Laboratory data

## SiC (ceramic, at about 2.8 GHz, lossy sample (imaginary part 0.77), 298 K)
Measured results
static permittivity: 11.31

## H2O (ordinary hexagonal ice, 273 K)
Measured results
static permittivity: 100

## LaSrAlO4 (ceramic, at microwave frequency, sintered at 1450 C)
Measured results
static permittivity: 17.1

## Lu2O3 (amorphous, film, at 100 kHz, approx. 5 nm film on Si, annealed at 900 °C in oxygen, 298 K)
Measured results
static permittivity: 11.59

## Ba0.54Sr0.46Nb2O6 (along c, 298 K)
Measured results
static permittivity: 500

## InP (zincblende)
Measured results
static permittivity: 12.1

## Na0.376Bi0.376Ba0.048Sr0.2TiO3 (ceramic, perovskite, at 1 kHz, relaxor ceramic)
Measured results
static permittivity: 2711

## Pr1.14Ba1.86Cu3O7 (at 100 kHz, below 65 K, oxygen content 7-delta)
Measured results
static permittivity: 15

## CdSe (hexagonal (6mm), unclamped, along c)
Measured results
static permittivity: 10.65

## HgSe (F-43m, zinc blende, 300 K)
Measured results
static permittivity: 25.6

## BaTiO3 (ceramic, poled, clamped (constant strain), along poling axis, 300 K)
Measured results
static permittivity: 1260

## LiNbO3 (film, at 1 MHz, RF magnetron sputtered film on n-type (001)Si, high defect concentration)
Measured results
static permittivity: 29

## PbTe (approximate, linked to TO phonon softening via Lyddane-Sachs-Teller relation, 300 K)
Measured results
static permittivity: 400

## BN (film)
Measured results
static permittivity: 4

## GaAs (microwave substrate)
Measured results
static permittivity: 12.9

## Mn3Al2Si3O12 (spessartite garnet)
Measured results
static permittivity: 7.6

## AlN (ceramic, at 1 MHz, sintered with CaO addition, typical value)
Measured results
static permittivity: 9

## Ba3ZnTa2O9 (ceramic, complex perovskite, at 12 GHz)
Measured results
static permittivity: 30

## LaAlO3 (pseudocubic)
Measured results
static permittivity: 24

## BaLa4Ti4O15 (ceramic, microwave frequency)
Measured results
static permittivity: 44.1

## SiO2 (α-quartz, in the basal plane)
Measured results
static permittivity: 4.58

## AlN (hexagonal, point group 6mm, constant stress, along c)
Measured results
static permittivity: 9.3

## SiC (P63mc, 4H, at 100 kHz to 1 MHz, in the basal plane, 298 K)
Measured results
static permittivity: 9.76

## Pb0.4Ca0.6(MgNb2)0.3167Sn0.05O3 (ceramic, at microwave frequency)
Measured results
static permittivity: 57

## BaTiO3 (ceramic, poled, along poling axis, clamped (constant strain), low signal, 298 K)
Measured results
static permittivity: 1260

## SrTiO3 (approximate, low-temperature limit, 0 K)
Measured results
static permittivity: 30000

## MgO (Fm-3m, NaCl type)
Measured results
static permittivity: 9.1

## BaTiO3 (unclamped (constant stress), along c, 298 K)
Measured results
static permittivity: 135

## Pb0.98Sr0.02((Zr0.53Ti0.47)0.98Al0.01Nb0.01)O3 (ceramic, poled, eps33 at constant stress)
Measured results
static permittivity: 800

## Li2GeO3 (along c)
Measured results
static permittivity: 10.8

## NaI (Fm-3m, NaCl structure, at 1 MHz, 288 K)
Measured results
static permittivity: 7.28

## Ba0.936Ca0.064Ti0.904Sn0.096O3 (ceramic, rhombohedral-orthorhombic-tetragonal phase boundary, 298 K)
Measured results
static permittivity: 5800